Laboratory data

formula & method & unit cell \\
\hline
CuMn2O4 (Fd-3m) & experiment & a = 8.362 Å \\